compound	magnetic order (experimental)
Gd (P63/mmc, hcp, parallel spins)	ferromagnetic
FeF3 (HTB, three 120 degree sublattices)	antiferromagnetic
MnO (rock-salt, 80 K)	antiferromagnetic
Fe0.34Pt0.66	ferromagnetic